Values from experiment

- Fe3Si (Fm-3m, D03, approximate): Curie temperature (lab-measured) 840 K
- Mg1.2Fe1.7Sb0.1O4: Curie temperature (lab-measured) 620 K
- ErAl2 (Laves phase): Curie temperature (lab-measured) 10 K
- Cu0.8Mn0.2Fe2O4 (oxygen-treated): Curie temperature (lab-measured) 707 K
- Tb0.95Y0.05Co3B2 (extrapolated from figure): Curie temperature (lab-measured) 28.5 K
- Nd6Mn23: Curie temperature (lab-measured) 437 K
- NiFe2O4 (Fd-3m, inverse spinel, ferrimagnetic ordering temperature): Curie temperature (lab-measured) 863 K
- Au2MnAl: Curie temperature (lab-measured) 258 K
- LaBaCo2O6 (ordered perovskite, approximate): Curie temperature (lab-measured) 179 K
- BaIrO3 (5H): Curie temperature (lab-measured) 50 K
- Fe0.942Si0.058 (3 mass% Si): Curie temperature (lab-measured) 1015 K
- Fe3C (Pnma, cementite): Curie temperature (lab-measured) 500 K
- GdCo3B2: Curie temperature (lab-measured) 56 K
- YFe10.5Mo1.5 (I4/mmm, ThMn12 type): Curie temperature (lab-measured) 460 K
- Ni50.3Mn33.8In15.9 (Heusler): Curie temperature (lab-measured) 305 K
- La0.7Sr0.3Mn0.7Ti0.3O3: Curie temperature (lab-measured) 55 K
- Er0.333Fe0.334Al0.333: Curie temperature (lab-measured) 56 K
- La0.7Pb0.3MnO3: Curie temperature (lab-measured) 340 K
- TmFe2H4.3 (powder): Curie temperature (lab-measured) 270 K
- Ga0.8378Mn0.1622As (film, zincblende, as-grown 10 nm film on GaAs(001), nominal Mn content from XRD, includes Mn interstitials): Curie temperature (lab-measured) 125 K
- La0.94Bi0.06MnO3: Curie temperature (lab-measured) 209 K
- Na2NiCoF7 (weberite): Curie temperature (lab-measured) 126 K
- Ni76.41Al23.59 (Pm-3m, Cu3Au type): Curie temperature (lab-measured) 68.9 K
- Mn1.08Bi (quenched high-temperature phase (QHTP), quenched, metastable): Curie temperature (lab-measured) 440 K